Task: give the experimental result for GaAs (optical region).
Answer: refractive index 3.3

Task: give the experimental result for BeAlSiO4(OH) (at 589 nm, euclase, least principal value).
Answer: refractive index 1.658

Q: What refractive index has been measured for InAs (at 10330 nm)?
A: 3.394.

Q: What refractive index has been measured for Mn2Cl(OH)3 (Pnma, kempite, orange filter, greatest principal value)?
A: 1.698.

Task: give the experimental result for NH4I (at 589 nm).
Answer: refractive index 1.701

Task: give the experimental result for Ca6Al2(SO4)3(OH)12(H2O)26 (P31c, at 589 nm, ettringite, in the basal plane).
Answer: refractive index 1.464

Task: give the experimental result for Mg2SiO4 (at 589 nm, forsterite, natural, low-iron sample, least principal value).
Answer: refractive index 1.6361

Task: give the experimental result for NaBeSi3O7(OH) (at 535 nm, eudidymite, least principal value).
Answer: refractive index 1.5476